Reported measurements

formula, source, superconducting temperature [K]
"YBa2Cu2.95Al0.05O7 (ceramic, nominal O7, oxygen content not determined)", experimental, 88
ThB, experimental, 1.8
La2C3 (I-43d), experimental, 13
"Dy1.2Mo6Se8 (R-3, Chevrel)", experimental, 5.8
"Tl2Ba2Ca2Cu3O10 (2223, tetragonal, zero resistance, oxygen content 10+x)", experimental, 125
Bi2Sr2Ca2Cu3O10.22, experimental, 108
"Tl0.5Pb0.5Sr2CuO5 (P4/mmm, approximate maximum value)", experimental, 40
"SN (polythiazyl (SN)x, approximate value)", experimental, 0.26
"Nb3Ge (Pm-3n, film, A-15, highest value, sputtered onto hot substrate)", experimental, 23
"K3C60 (Fm-3m, polycrystal, fcc, pressed pellet, low-pressure end of range)", experimental, 19
DyBa2Cu3O7 (oxygen content 7-δ), experimental, 94
"Bi2Sr2CaCu2O8 (Bi-2212, underdoped)", experimental, 92